Experimental results

In the laboratory, CdS (r13) shows a Pockels coefficient of 1.1 pm/V.
In the laboratory, GaP (at 3390 nm, r41, clamped) shows a Pockels coefficient of -0.97 pm/V.
In the laboratory, TeO2 (P41212, at 633 nm, paratellurite, r41, unclamped) shows a Pockels coefficient of 0.62 pm/V.
According to lab measurements, LiNbO3 (R3c, at 633 nm, r22, clamped, near-stoichiometric) has a Pockels coefficient of 4.5 pm/V.
In the laboratory, Ba2NaNb5O15 (at 633 nm, mm2, r51) shows a Pockels coefficient of 90 pm/V.
According to lab measurements, SiO2 (at 633 nm, α-quartz, r41, low frequency 10 kHz, 293 K) has a Pockels coefficient of 0.23 pm/V.
According to lab measurements, GaAs (F-43m, at 877 nm, zincblende, r41) has a Pockels coefficient of 1.86 pm/V.
According to lab measurements, CdSe (at 3390 nm, hexagonal 6mm, r13) has a Pockels coefficient of 1.8 pm/V.
In the laboratory, KNbO3 (at 632.8 nm, r42, unclamped, 298 K) shows a Pockels coefficient of 450 pm/V.
According to lab measurements, LiNbO3 (at 633 nm, r222 (r22), clamped, absolute value, doped with 2% ZrO2, 298 K) has a Pockels coefficient of 2.9 pm/V.
In the laboratory, CuCl (at 10600 nm, r41, unclamped) shows a Pockels coefficient of 3.2 pm/V.
In the laboratory, LiNbO3 (r33, 0.2% Fe-doped) shows a Pockels coefficient of 31 pm/V.
According to lab measurements, AgGaS2 (at 633 nm, tetragonal (-42m), r41) has a Pockels coefficient of 4 pm/V.
According to lab measurements, ZnO (at 396 nm, r51, unclamped) has a Pockels coefficient of -3.1 pm/V.
In the laboratory, GaAs (at 900 nm, r41, clamped) shows a Pockels coefficient of 1.2 pm/V.
In the laboratory, LiNbO3 (r13 = r23) shows a Pockels coefficient of 8.6 pm/V.